Reported measurements

formula, source, refractive index
TlCl (at 4300 nm), measured, 2.2
"(NH4)2Mn(SO4)2(H2O)6 (at 670.8 nm, least principal value, 298 K)", measured, 1.477